- NaAlSi2O6(H2O) (at 589 nm, analcite, natural, isotropic, approximate): refractive index (measured) 1.487